Values from experiment

ZnSiAs2 (I-42d, 1e+18 carriers per cm³, chalcopyrite, p-type, 0.1% S doped, 298 K) by measurement -> hole mobility 100 cm²/(V s)
HgSe (F-43m, sphalerite, approximate, 298 K) by measurement -> hole mobility 1.5 cm²/(V s)